## MgCl2(H2O)6 (at 589 nm, bischofite, greatest principal value)
Lab-measured results
refractive index: 1.519

## LiYF4 (7.5% Yb-doped)
Lab-measured results
refractive index: 1.46

## MgCl2(H2O)6 (at 589 nm, bischofite, single listed index)
Lab-measured results
refractive index: 1.507

## Al2Si2O5(OH)4 (Cc, at 589 nm, nacrite, least principal value)
Lab-measured results
refractive index: 1.557

## Li2SO4(H2O) (P21, at 589 nm, monoclinic, middle principal value)
Lab-measured results
refractive index: 1.4768

## GaAs (at 10000 nm, 298 K)
Lab-measured results
refractive index: 3.274

## TiO2 (P42/mnm, at 690.7 nm, rutile, along c)
Lab-measured results
refractive index: 2.836

## CdTe (at 1000 nm, cubic (-43m))
Lab-measured results
refractive index: 2.84

## NaBe4SbO7 (P63mc, at 589 nm, swedenborgite, in the basal plane)
Lab-measured results
refractive index: 1.772

## KAl3Si3O10(OH)2 (at 589 nm, muscovite, greatest principal value)
Lab-measured results
refractive index: 1.588

## Co3(AsO4)2(H2O)8 (at 589 nm, erythrite, middle principal value)
Lab-measured results
refractive index: 1.661

## Al2OSiO4 (at 589 nm, andalusite, middle principal value)
Lab-measured results
refractive index: 1.639